Tl0.85Cr0.15Sr2CaCu2O7 (polycrystal, Tl-1212, nominal composition) by measurement -> unit cell a = 3.82 Å, c = 12.019 Å